As measured, Mg2Si (approximate value, cubic crystals, 293 K) is found to have a density of 2 g/cm³.
As measured, Xe (solid, solid, cryogenic) is found to have a density of 3.78 g/cm³.